composition, source, unit cell
K4Sn2Se6 (triclinic), measured, a = 8.624 Å
"YBa2Cu3O7 (powder, 18O gas-phase exchanged, 111 h at 950 C, near full oxygenation)", measured, "a = 3.824 Å, b = 3.889 Å, c = 11.678 Å"
"SN (film, γ, epitaxial on KI or NaF)", measured, "a = 9.2 Å, c = 4.93 Å"
"Zn (P63/mmc, hcp, 298 K)", measured, a = 2.7 Å
Sm (hexagonal), measured, a = 3.63 Å
"Zn0.76Fe2.24O4.12 (γ, cation-deficient spinel)", measured, a = 8.417 Å
Mn5C2 (Pd5B2 type), measured, "a = 11.673 Å, b = 4.583 Å, c = 5.094 Å"
"GdMnB4 (YCrB4 type, 298 K)", measured, a = 5.922 Å